Experiments find that Mn (atomization enthalpy of standard state, 298 K) has a cohesive energy of 283.3 kJ/mol.
Experiments find that As (standard atomization enthalpy) has a cohesive energy of 290 kJ/mol.
Experiment gives Cs a cohesive energy of 80 kJ/mol.
Experiment gives Y (sublimation enthalpy) a cohesive energy of 422 kJ/mol.
Experiment gives W (standard enthalpy of atomisation) a cohesive energy of 837 kJ/mol.
Experiments find that Ho (heat of sublimation at 25 C, 298 K) has a cohesive energy of 300.8 kJ/mol.
Experiments find that Na (atomisation enthalpy at 298 K, 298 K) has a cohesive energy of 107.5 kJ/mol.
Experiments find that Er (enthalpy of atomisation at 298 K, 298 K) has a cohesive energy of 316.4 kJ/mol.
Experiments find that Ir (enthalpy of atomisation at 298 K, 298 K) has a cohesive energy of 669.5 kJ/mol.
Experiments find that Tm (standard enthalpy of atomization) has a cohesive energy of 232 kJ/mol.
Experiments find that K (heat of sublimation) has a cohesive energy of 90 kJ/mol.
Experiment gives Na (enthalpy of formation of the gaseous atom) a cohesive energy of 108.4 kJ/mol.
Experiment gives Ag (fcc, enthalpy of formation of monatomic gas) a cohesive energy of 284 kJ/mol.
Experiments find that Po (atomisation enthalpy at 298 K, 298 K) has a cohesive energy of 144.1 kJ/mol.
Experiment gives Cd (standard enthalpy of atomization at 298 K, 298 K) a cohesive energy of 112 kJ/mol.
Experiment gives Ti (standard enthalpy of atomization) a cohesive energy of 469 kJ/mol.
Experiment gives K (bcc, atomisation enthalpy at 298 K, 298 K) a cohesive energy of 89.5 kJ/mol.
Experiments find that Sr (heat of atomization at 25 C, 298 K) has a cohesive energy of 163 kJ/mol.
Experiment gives Sc (standard enthalpy of atomisation) a cohesive energy of 376 kJ/mol.
Experiments find that Ni (standard enthalpy of atomization at 298 K, 298 K) has a cohesive energy of 431 kJ/mol.
Experiment gives Ar (solid, sublimation heat) a cohesive energy of 7.7 kJ/mol.
Experiment gives Cd (standard atomization enthalpy) a cohesive energy of 113 kJ/mol.
Experiments find that Dy (atomisation enthalpy at 298.15 K, 298 K) has a cohesive energy of 290.4 kJ/mol.
Experiments find that Tc (standard enthalpy of atomisation) has a cohesive energy of 678 kJ/mol.
Experiments find that Ru (atomization enthalpy at 298 K, 298 K) has a cohesive energy of 643 kJ/mol.
Experiments find that S (standard enthalpy of atomisation, from standard state) has a cohesive energy of 277 kJ/mol.
Experiments find that V (sublimation enthalpy to atoms at 298 K, 298 K) has a cohesive energy of 514.2 kJ/mol.
Experiment gives Pr (enthalpy of atomisation) a cohesive energy of 355.6 kJ/mol.
Experiments find that Mo (heat of sublimation, 298 K) has a cohesive energy of 664.5 kJ/mol.
Experiment gives Cu (standard enthalpy of atom combination, sign reversed) a cohesive energy of 338.32 kJ/mol.
Experiments find that W (Im-3m, bcc, standard enthalpy of atomisation) has a cohesive energy of 836.8 kJ/mol.
Experiments find that Th (0 K) has a cohesive energy of 598 kJ/mol.